compound, source, heat of fusion [kJ/mol]
MgCl2, measured, 43.05
Pt, measured, 21.64
BaO (cubic), measured, 57.74
FeS (γ), measured, 32.34